Laboratory data

composition, source, Néel temperature [K]
"PrO2 (stoichiometric, prepared under oxygen pressure above 200 atm)", lab-measured, 14
GeCo2O4, lab-measured, 20
"TmCrO3 (Cr sublattice, canted)", lab-measured, 124
CrSe, lab-measured, 279
"MnSe (Fm-3m, NaCl type, approximate value)", lab-measured, 150
"Ce5Rh3 (Pu5Rh3 type, upper of two magnetic transitions)", lab-measured, 4.4
V2O3 (corundum structure), lab-measured, 150
"DyRu4P12 (Im-3, filled skutterudite)", lab-measured, 15